Experimental results

According to lab measurements, Bi0.9La0.1FeO3 (ceramic, X-ray density, nominal composition, minor impurity phases present) has a density of 8.26 g/cm³.
According to lab measurements, CaSiO3 (perovskite) has a density of 4.25 g/cm³.
In the laboratory, Bi2Te2.7Se0.3 (polycrystal, bulk sample, no Bi2S3 added) shows a density of 7.73 g/cm³.
According to lab measurements, AlBr3(H2O)6 has a density of 2.54 g/cm³.
According to lab measurements, SnCl2 (orthorhombic, 298 K) has a density of 3.95 g/cm³.
According to lab measurements, Gd3Ga5O12 (Eu-doped) has a density of 7.1 g/cm³.
In the laboratory, CaSO4(H2O)2 (gypsum, at STP) shows a density of 2.305 g/cm³.
In the laboratory, Fe2O3 (R-3c, hematite) shows a density of 5.29 g/cm³.
In the laboratory, As (α, grey) shows a density of 5.72 g/cm³.
In the laboratory, Ga0.27In0.73P0.40As0.60 (F-43m, zincblende) shows a density of 5.26 g/cm³.
According to lab measurements, Fe0.93O (wustite) has a density of 5.658 g/cm³.
According to lab measurements, Na12Fe2Ti4Si24O65 (narsarsukite, 293 K) has a density of 2.751 g/cm³.
In the laboratory, NiSO4(H2O)7 (orthorhombic) shows a density of 1.98 g/cm³.
In the laboratory, CaCO3 (R-3c, calcite, 160 K) shows a density of 2.717 g/cm³.
In the laboratory, BeO (ceramic, α, ~99% pure) shows a density of 3.008 g/cm³.
In the laboratory, LiI (Eu-doped) shows a density of 4.06 g/cm³.